Values from experiment

Researchers measured Gd2(SO4)3(H2O)8 (evaluated from older literature data, 298 K) and found that its formation enthalpy is -1513 kcal/mol.

Researchers measured CrO3 (orthorhombic, 298 K) and found that its formation enthalpy is -137 kcal/mol.

Researchers measured BeH2 (298.15 K) and found that its formation enthalpy is -4.6 kcal/mol.

Researchers measured PuO1.61 (bcc cubic, corrected to 298 K; phase stable only above 620 K, 298 K) and found that its formation enthalpy is -211.4 kcal/mol.

When FeCO3 (siderite) is measured, the formation enthalpy is -177.3 kcal/mol.

Researchers measured Ca2SiO4 (γ, bredigite) and found that its formation enthalpy is -554 kcal/mol.

Researchers measured Zr5Si3 (298 K) and found that its formation enthalpy is -147 kcal/mol.

When K2S4O6 (298 K) is measured, the formation enthalpy is -422 kcal/mol.